| formula | core-level binding energy [eV], lab-measured |
|---|---|
| Cs2SO4 (3d5/2, for Cs) | 723.9 |
| YbAsO4 (4f, ionization energy from vacuum level, lower-energy peak, for Yb) | 14.6 |
| Eu (4d, for Eu) | 128.4 |
| ZnCO3 (1s, for C) | 289.5 |
| Dy (3p3/2, for Dy) | 1676 |
| NdBa0.5Sr0.5Co1.8Cu0.2O5 (P4/mmm, tetragonal double perovskite, 2p3/2, Cu2+ component, oxygen content 5+delta, for Cu) | 934.5 |
| CsI (3s1/2, for I) | 1070.4 |
| Th (5s, for Th) | 290 |
| Ti (2p1/2, for Ti) | 460 |
| Ag2SO4 (3d5/2, for Ag) | 367.9 |
| Ti (L3, for Ti) | 455 |
| Li2CO3 (O 1s, for O) | 532 |
| MoS2 (monolayer, 3d, undoped, for Mo, 298 K) | 229.6 |
| Ce (4p1/2, for Ce) | 221 |
| Au (4f7/2, foil, for Au) | 84 |
| CrO3 (2p3/2, for Cr) | 579.8 |
| Tl (3d5/2, for Tl) | 2390 |
| NiI2 (3d5/2, for I) | 619 |
| Au (4f7/2, spectrometer calibration reference, for Au) | 84 |
| CsI (3d5/2, for Cs) | 726 |
| MgO (O 1s, for O) | 530.5 |
| Cu2ZnSnS4 (2p1/2, for Cu) | 951.8 |
| In2O3 (film, 3d3/2, for In) | 452.13 |
| C3N4 (powder, graphitic, C 1s, C-(N)3 carbon, adventitious C 1s at 284.62 eV, for C) | 287.81 |
| Te (3d, for Te) | 583.7 |
| SnO (O 1s, average of database entries, for O) | 529.9 |
| UO2 (4f7/2, for U) | 380.2 |
| Na2TeO4 (3p1/2, for Te) | 875 |
| Sb (4d3/2, for Sb) | 33.3 |
| Rh (3s, for Rh) | 627 |
| LaMnO3 (2p3/2, Mn3+ component, for Mn) | 640.9 |
| Na2CO3 (C 1s, for C) | 289.4 |